{"formula": "LaRhSi3 (I4mm, BaNiSn3 type, McMillan)", "source": "measured", "electron–phonon coupling constant": 0.5}
{"formula": "Zr (from Tc and Debye temperature with mu* = 0.13, McMillan)", "source": "measured", "electron–phonon coupling constant": 0.41}
{"formula": "FeSe (from quasiparticle relaxation time, A1g mode energy, 20 K)", "source": "measured", "electron–phonon coupling constant": 0.16}
{"formula": "Nb0.1Mo0.9 (bcc, from Tc and Debye temperature, mu* = 0.13 assumed, McMillan)", "source": "measured", "electron–phonon coupling constant": 0.36}
{"formula": "V3Ga (A-15, McMillan)", "source": "measured", "electron–phonon coupling constant": 1.2}
{"formula": "Ag0.68Al0.32", "source": "measured", "electron–phonon coupling constant": 0.3}
{"formula": "La0.75Y0.25 (P63/mmc, dhcp, from Tc and Debye temperature with mu* = 0.17, McMillan)", "source": "measured", "electron–phonon coupling constant": 0.67}
{"formula": "Li2Pd3B (P4332, filled β-Mn type)", "source": "measured", "electron–phonon coupling constant": 1.1}
{"formula": "Ru", "source": "measured", "electron–phonon coupling constant": 0.4}
{"formula": "NbSe2 (2H, from Fermi velocity renormalisation, inner K-centred Fermi sheet only, CDW state, 10 K)", "source": "measured", "electron–phonon coupling constant": 1.9}
{"formula": "C8KHg (mu* = 0.1 assumed, McMillan)", "source": "measured", "electron–phonon coupling constant": 0.45}
{"formula": "In0.9Tl0.1 (tunnelling)", "source": "measured", "electron–phonon coupling constant": 0.85}
{"formula": "Bi3Ni (film, from partial spectral function, 1-11 meV Bi vibrations, tunnelling)", "source": "measured", "electron–phonon coupling constant": 1.1}
{"formula": "Nb0.1Mo0.9 (Im-3m, bcc, McMillan)", "source": "measured", "electron–phonon coupling constant": 0.36}
{"formula": "Nb3Ge (Pm-3n, A15, McMillan)", "source": "measured", "electron–phonon coupling constant": 1.8}